## MgO (Fm-3m, ceramic, periclase, technical ceramic of density 3.4 g/cm3, no open porosity)
Experimental results
Young's modulus: 250 GPa

## Fe (298 K)
Experimental results
Young's modulus: 220 GPa

## SiC (F-43m, film, 3C)
Experimental results
Young's modulus: 394 GPa

## HfN (Fm-3m, rocksalt, 298 K)
Experimental results
Young's modulus: 380 GPa

## MgO (along [111])
Experimental results
Young's modulus: 336 GPa

## Ta (polycrystal, in tension, 1023 K)
Experimental results
Young's modulus: 159 GPa

## SiC (α)
Experimental results
Young's modulus: 392 GPa

## SiO2 (quartz)
Experimental results
Young's modulus: 96 GPa

## Bi0.5Sb1.5Te3 (polycrystal, spark plasma sintered, grain size about 0.5 um)
Experimental results
Young's modulus: 48 GPa

## AgBr
Experimental results
Young's modulus: 25 GPa

## YBa2Cu3O7 (4.2% porosity, nominal oxygen content)
Experimental results
Young's modulus: 104 GPa

## As (R-3m, α-As)
Experimental results
Young's modulus: 22 GPa